## Te (gray)
Lab-measured results
density: 6.2 g/cm³

## Ca3(SO3)2(SO4)(H2O)12 (R-3c, orschallite)
Lab-measured results
density: 1.9 g/cm³

## SrCO3 (strontianite, mineral, specific gravity)
Lab-measured results
density: 3.7 g/cm³

## OsF6 (orthorhombic)
Lab-measured results
density: 5.1 g/cm³

## CuBr2 (C2/m, monoclinic)
Lab-measured results
density: 4.8 g/cm³